## HfMnMo3O12 (P21/c, ceramic, monoclinic, 300 to 325 K)
Lab-measured results
linear thermal expansion coefficient: 12.3 10⁻⁶/K